Measured properties

## UAl2 (Fd-3m, Cu2Mg type (C15))
Measured results
unit cell: a = 7.8 Å

## Pb4Ca6(PO4)4(SiO4)2 (P63/m, apatite)
Measured results
unit cell: a = 9.567 Å, c = 7.047 Å

## Mn3Ge (I4/mmm, film, D0_22, sputtered film on Cr (001))
Measured results
unit cell: a = 3.8 Å, c = 7.22 Å

## Be12Mo (I4/mmm, D2b)
Measured results
unit cell: a = 7.251 Å, c = 4.234 Å